Q: What bulk modulus has been measured for CuAlS2?
A: 94 GPa.

Q: What bulk modulus has been measured for SrSi2 (P4332, SrSi2 type)?
A: 50.3 GPa.

Q: What bulk modulus has been measured for Ni (fcc)?
A: 180 GPa.

Task: give the experimental result for Cd (isothermal, 240 K).
Answer: bulk modulus 46.9 GPa

Q: What bulk modulus has been measured for SiO2 (low quartz)?
A: 38.3 GPa.

Task: give the experimental result for Mg3Al2Si3O12 (pyrope).
Answer: bulk modulus 172.8 GPa

Task: give the experimental result for V (cubic, from single-crystal elastic constants, 293 K).
Answer: bulk modulus 154.3 GPa

Task: give the experimental result for Ti2SC (MAX 211).
Answer: bulk modulus 191 GPa

Task: give the experimental result for NpO2.
Answer: bulk modulus 200 GPa

Q: What bulk modulus has been measured for Ta (isothermal, K' fixed at ultrasonic value)?
A: 194 GPa.

Task: give the experimental result for Cs2AgBiBr6.
Answer: bulk modulus 27.3 GPa

Task: give the experimental result for Ni80P20 (amorphous, metallic glass, derived from measured elastic constants, 298 K).
Answer: bulk modulus 161 GPa

Task: give the experimental result for Mg1.2Fe0.8SiO4 (Fd-3m, powder, ringwoodite (γ, spinel)).
Answer: bulk modulus 183 GPa

Task: give the experimental result for Al (fcc).
Answer: bulk modulus 82 GPa

Q: What bulk modulus has been measured for Xe (solid, 4 K)?
A: 3.63 GPa.

Q: What bulk modulus has been measured for Fe0.95O (cubic, adiabatic, 298 K)?
A: 153 GPa.

Task: give the experimental result for Ag0.9378Pd0.0622 (from (C11+2C12)/3).
Answer: bulk modulus 106.4 GPa

Task: give the experimental result for Pt (Vinet fit, 300 K).
Answer: bulk modulus 273 GPa

Task: give the experimental result for Bi (trigonal, Reuss value from single-crystal elastic constants, 298 K).
Answer: bulk modulus 33.7 GPa

Q: What bulk modulus has been measured for NiI2?
A: 27.7 GPa.

Task: give the experimental result for CrMgSi2O6 (C2/c, clinopyroxene HP-C2/c, high-pressure phase).
Answer: bulk modulus 133 GPa

Task: give the experimental result for MgO (Fm-3m, rock salt, isothermal, converted from adiabatic, 300 K).
Answer: bulk modulus 159.9 GPa

Task: give the experimental result for Ce0.6Sm0.4O1.8 (powder, hybrid fluorite/C-type).
Answer: bulk modulus 211 GPa

Task: give the experimental result for Ge (adiabatic, 298 K).
Answer: bulk modulus 75.02 GPa